Measured properties

composition, source, elastic constant C12 [GPa]
Al (80 K), lab-measured, 62